Values from experiment

compound	magnetic order (experimental)
CdV2O4 (I41/amd, tetragonal spinel)	antiferromagnetic
CrS (monoclinic, NiAs-related)	antiferromagnetic
CeCd (CsCl type, structurally transformed above Curie temperature)	ferromagnetic
FeOF	antiferromagnetic
PbFeBO4 (sillimanite type, antiferromagnetic within chains, ferromagnetic between chains)	antiferromagnetic
CeIrSi3 (non-centrosymmetric tetragonal)	antiferromagnetic
Y0.9Gd1.1Yb0.6La0.4Al0.6Fe4.4O12 (Ia-3d, garnet)	ferrimagnetic
La0.7Sr0.2K0.1MnO3	ferromagnetic